| Compound | $E_g$ (eV) |
|---|---|
| Li2BaSiSe4 | 2.47 |
| IrSiY | 0 |
| Zr5Si3 | 0 |
| FeSi | 0.06 |
| Tb2Mo3Si4 | 0 |
| Y4Si3S12 | 2.5 |